Experimental results

Task: give the experimental result for Cu3Au (Pm-3m, L1_2, 298 K).
Answer: elastic constant C11 187 GPa

Q: What elastic constant C11 has been measured for MgSiO3 (enstatite (orthorhombic))?
A: 225 GPa.

Task: give the experimental result for Al2O3 (trigonal, 298 K).
Answer: elastic constant C11 495 GPa

Task: give the experimental result for SnO2 (P42/mnm, cassiterite (rutile structure), 298 K).
Answer: elastic constant C11 261.7 GPa

Task: give the experimental result for GaSb (adiabatic, 298 K).
Answer: elastic constant C11 89.7 GPa

Q: What elastic constant C11 has been measured for ZnS (F-43m, sphalerite, 298 K)?
A: 100 GPa.

Q: What elastic constant C11 has been measured for CaO (300 K)?
A: 220.5 GPa.

Q: What elastic constant C11 has been measured for CdS (hexagonal)?
A: 81 GPa.

Q: What elastic constant C11 has been measured for Al2O3 (R-3c, α, 600 K)?
A: 486.8 GPa.

Task: give the experimental result for TmZn (300 K).
Answer: elastic constant C11 103.03 GPa

Task: give the experimental result for RbI (180 K).
Answer: elastic constant C11 28.5 GPa

Task: give the experimental result for NaCl (Fm-3m, halite, 298 K).
Answer: elastic constant C11 49.11 GPa